Laboratory data

Measurements on Sn(SO3Cl)2 (for Sn, 77 K) yield a quadrupole splitting of 0.97 mm/s. Measurements on DyFeO3 (for Fe, 4.2 K) yield a quadrupole splitting of 0.07 mm/s.